{"formula": "HgSe (77 K)", "source": "experimental", "gap (negative if inverted) [eV]": -0.2}